[experimental] NH4H2PO4 (tetragonal): elastic constant C66 = 6.1 GPa
[experimental] MgSiO3 (enstatite, orthorhombic, adiabatic, 298 K): elastic constant C66 = 82 GPa
[experimental] Zn (hexagonal): elastic constant C66 = 71 GPa
[experimental] CaCO3 (aragonite, 298 K): elastic constant C66 = 43 GPa